Values from experiment

Task: give the experimental result for MgO (Fm-3m, rock salt, Hill average of single-crystal elastic constants, 298 K).
Answer: transverse speed of sound 6.046 km/s

Task: give the experimental result for Co (hexagonal, polarised along [001], along [100], 293 K).
Answer: transverse speed of sound 2.93 km/s